Values from experiment

composition	formation enthalpy (experimental) [kcal/mol]
Ba(NH2)2 (298 K)	-78
PbMoO4 (298 K)	-266
SrAl2O4 (SOL-A, 298 K)	-559
MnBr2 (from Mn(s) and liquid Br2, evaluated from literature data, 298 K)	-92